Reported measurements

Researchers measured Ca0.93Nd0.07Fe2As2 (onset of upper of two transitions, non-bulk superconductivity) and found that its superconducting temperature is 42 K.
When YBa2(Cu0.95Zn0.05)3O7 is measured, the superconducting temperature is 36 K.
When TlSr2CaCu2O7 (zero resistance) is measured, the superconducting temperature is 47 K.
Researchers measured LaRhSi2 (Cmcm, CeNiSi2 type) and found that its superconducting temperature is 3.42 K.
Researchers measured Hg0.9Pb0.1Ba2Ca2Cu3O8 (film, zero resistance) and found that its superconducting temperature is 121 K.
When YBa2Cu3O6.7 is measured, the superconducting temperature is 61 K.
Researchers measured Tl2Ba2Ca2Cu3O10 (Tl2223) and found that its superconducting temperature is 127 K.
Researchers measured W3P and found that its superconducting temperature is 2.26 K.
When Tl2Ba2CaCu2O8 (Tl2212) is measured, the superconducting temperature is 114 K.
When MgB2 (film, CVD B precursor film annealed in Mg vapor) is measured, the superconducting temperature is 40 K.
Researchers measured Er0.8Lu0.2Ni2B2C and found that its superconducting temperature is 10.6 K.
When Rh is measured, the superconducting temperature is 0.000325 K.
Researchers measured Tc (hexagonal) and found that its superconducting temperature is 8.22 K.
When Bi (amorphous, film, vapor-quenched at low temperature) is measured, the superconducting temperature is 6 K.
When Hg (solid, resistive transition) is measured, the superconducting temperature is 4.15 K.
Researchers measured La80Ga20 (amorphous) and found that its superconducting temperature is 3.8 K.